Values from experiment

Task: give the experimental result for Pb3As4S9 (P-1, at 400 nm, baumhauerite, R2, polarised, anisotropic section).
Answer: reflectance 43.8 %